Values from experiment

formula	band gap (measured) [eV]
Bi2O3 (δ, indirect)	2.75
InP (F-43m, zincblende, direct, optical, 0 K)	1.42
MgTiO3 (geikielite)	3.7
CdS (F-43m, film, zincblende, chemical bath deposited)	2.45